Experiments find that MnSe (Fm-3m, NaCl type, 298 K) has a Vickers hardness of 47 kgf/mm².
Experiment gives ZrN (film) a Vickers hardness of 2780 kgf/mm².
Experiment gives Mo0.9669Ir0.0331 (186 K) a Vickers hardness of 512 kgf/mm².
Experiment gives UO2 (ceramic, microhardness of matrix in sintered pellet) a Vickers hardness of 850 kgf/mm².
Experiment gives Nb70Mo10Si20 (amorphous, melt-quenched ribbon, 100 g load) a Vickers hardness of 870 kgf/mm².
Experiment gives ZrN (film, 100 gf load, indent measured by SEM, 11 um reactively sputtered coating) a Vickers hardness of 2630 kgf/mm².
Experiment gives (Ni0.78P0.12B0.1)99Al1 (amorphous, melt-spun wire) a Vickers hardness of 690 kgf/mm².
Experiments find that TiB2 (hexagonal, microhardness, 50 g load) has a Vickers hardness of 3400 kgf/mm².
Experiments find that Cr2N (hexagonal, HV 0.05) has a Vickers hardness of 1570 kgf/mm².
Experiment gives Fe (Im-3m, bcc, 100 gf load, 10 s dwell, electropolished, 298 K) a Vickers hardness of 148 kgf/mm².
Experiments find that TiC has a Vickers hardness of 2200 kgf/mm².
Experiment gives FeO (873 K) a Vickers hardness of 210 kgf/mm².
Experiment gives Al69Zr25Fe6 (Pm-3m, L1_2, 298 K) a Vickers hardness of 200 kgf/mm².
Experiment gives Zr0.8Ho0.2O1.9 (Fm-3m, polycrystal, cubic fluorite, arc-melted, 50 g load, nominal composition) a Vickers hardness of 1500 kgf/mm².
Experiments find that Mo0.998Pt0.002 (300 K) has a Vickers hardness of 171 kgf/mm².
Experiment gives Pd (99.85% pure) a Vickers hardness of 38 kgf/mm².